Experimental results

Si (approximate, n-type absorber) | experimental | band gap 1.1 eV
CeO2 | experimental | band gap 3.15 eV
HfS2 | experimental | band gap 1.9 eV
B (R-3m, β-B) | experimental | band gap 1.5 eV
B (R-3m, β-rhombohedral) | experimental | band gap 1.56 eV
CdSe (hexagonal, direct, 300 K) | experimental | band gap 1.7 eV
Si (indirect, extrapolated to 0 K) | experimental | band gap 1.17 eV
GaSb (F-43m, zincblende, direct, 298 K) | experimental | band gap 0.73 eV